Laboratory data

Pb0.99Mn0.01Te (elastic) by measurement -> Debye temperature 161 K